Pd80Si20 (amorphous, 293 K) was studied experimentally, and its shear modulus equals 35.5 GPa.
Al (polycrystal) was studied experimentally, and its shear modulus equals 24.8 GPa.
As measured, V (Im-3m, bcc) is found to have a shear modulus of 46.5 GPa.
Al (293 K) was studied experimentally, and its shear modulus equals 26.1 GPa.
C (Fd-3m, polycrystal, diamond, polycrystalline average, 298 K) was studied experimentally, and its shear modulus equals 540 GPa.
MgO was studied experimentally, and its shear modulus equals 130.8 GPa.
As measured, Ag (minimum over directions, along [111]) is found to have a shear modulus of 19.32 GPa.
As measured, Cs (Im-3m, A2 (bcc)) is found to have a shear modulus of 0.647 GPa.